Measured properties

Gd3B3N6 (rhombohedral) by measurement -> unit cell a = 11.932 Å, c = 6.736 Å